Reported measurements

- Li2BeF4: melting point (experimental) 745 K